Values from experiment

CaBr2 by measurement -> density 3.3 g/cm³
Zr0.7212Yb0.2788O1.8606 (Fm-3m, fluorite) by measurement -> density 7 g/cm³